Reported measurements

## KAuBr4 (at 589 nm, middle principal value)
Experimental results
refractive index: 2.18

## ZnS (film, at 1060 nm)
Experimental results
refractive index: 2.2899

## GaAs0.375P0.625 (polycrystal, at 2070 nm, Se- or Te-doped, n~1e18 cm-3, 87 K)
Experimental results
refractive index: 3.1

## Ca3Ga2Ge4O14 (at 589 nm, middle principal value)
Experimental results
refractive index: 1.7996

## SiO2 (amorphous, fused silica, infrared, near transmission peak)
Experimental results
refractive index: 1.43

## KNO3 (Pnma, at 589 nm, niter, greatest principal value)
Experimental results
refractive index: 1.505

## Ca3ZrSi2O9 (P21/c, at 589 nm, baghdadite, least principal value)
Experimental results
refractive index: 1.652

## Al(OH)3 (at 589 nm, gibbsite, least principal value, 298 K)
Experimental results
refractive index: 1.566